Researchers measured C48K (average carrier mobility, donor graphite intercalation compound, in the basal plane, 300 K) and found that its electron mobility is 2300 cm²/(V s).

Researchers measured Pb0.91Sn0.09Te (2e+17 carriers per cm³, n-type, Hall, 4.2 K) and found that its electron mobility is 610000 cm²/(V s).

When Ga0.92Al0.08As (film, 3e+15 carriers per cm³, n-type, S-doped, deuterium plasma passivated, Hall, 300 K) is measured, the electron mobility is 1630 cm²/(V s).

Researchers measured Al0.4Ga0.6Sb (film, 8.4e+17 carriers per cm³, n-type, Te-doped, in the dark, Hall, 300 K) and found that its electron mobility is 182 cm²/(V s).

Researchers measured Bi2S3 (polycrystal, 6.1e+18 carriers per cm³, n-type, undoped, 84% dense, Hall, 298 K) and found that its electron mobility is 13.4 cm²/(V s).

Researchers measured GaAs (1e+17 carriers per cm³, n-type, donor density 1e17 cm-3) and found that its electron mobility is 4000 cm²/(V s).

When GaAs (film, 5.2e+15 carriers per cm³, 2.6 um thick layer, Hall, 300 K) is measured, the electron mobility is 4315.4 cm²/(V s).

Researchers measured InAs (1.7e+15 carriers per cm³, n-type) and found that its electron mobility is 35000 cm²/(V s).

Researchers measured CdS (zincblende and wurtzite not distinguished, 300 K) and found that its electron mobility is 350 cm²/(V s).

Researchers measured Cd0.988In0.012Cr2Se4 (Fd-3m, spinel, n-type, In-doped, resistivity 2.3 ohm cm, Hall, 300 K) and found that its electron mobility is 1.4 cm²/(V s).

Researchers measured In2Te3 (β, after quenching from 823 K, Hall, 298 K) and found that its electron mobility is 28 cm²/(V s).

Researchers measured Cd3As2 (3e+18 carriers per cm³, tetragonal, n-type) and found that its electron mobility is 10000 cm²/(V s).